Reported measurements

compound	spontaneous polarisation (lab-measured) [μC/cm²]
LiTaO3 (lithium niobate type)	50
Bi4Ti3O12 (bismuth-layered perovskite, approximate, along c)	4
MnWO4 (approximate maximum, spin-spiral AF2 phase (7.6-12.7 K), zero magnetic field, along b)	0.005
Bi4Ti3O12 (approximate, major component in ab plane, in the basal plane)	50
K4Ru(CN)6(H2O)3 (along [101])	1.1
BiFeO3 (film, film on SrTiO3 (111), along [111], 298 K)	100
Ba0.40Sr0.60Nb2O6 (300 K)	27.4
LiTaO3 (room-temperature or maximum value)	50